Experimental results

- Be: melting point (lab-measured) 1550 K
- XeF4 (solid): melting point (lab-measured) 390 K
- V (Im-3m, bcc): melting point (lab-measured) 2180 K
- S (S11): melting point (lab-measured) 347 K
- KAlSi3O8 (triclinic): melting point (lab-measured) 1420 K
- CaMg2 (hexagonal): melting point (lab-measured) 990 K
- ScF3 (hexagonal): melting point (lab-measured) 1820 K
- SO3 (cyclic S3O9 trimer form): melting point (lab-measured) 290 K
- Zn88Sc12 (icosahedral quasicrystal): melting point (lab-measured) 778 K
- CoSb3 (Im-3, skutterudite): melting point (lab-measured) 1120 K
- PdAl: melting point (lab-measured) 1920 K
- Mg2SiO4 (olivine): melting point (lab-measured) 2160 K
- EuCl3 (hexagonal): melting point (lab-measured) 897 K
- ErCl3 (monoclinic): melting point (lab-measured) 1050 K
- TaB2 (solid-liquid boundary of heat capacity table): melting point (lab-measured) 3370 K
- DyI3: melting point (lab-measured) 1250 K
- Hf5Si4 (Zr5Si4 type): melting point (lab-measured) 2590 K
- CaMg2 (P63/mmc, C14 Laves): melting point (lab-measured) 988 K
- YbTe (cubic, column does not distinguish melting from decomposition): melting point (lab-measured) 2010 K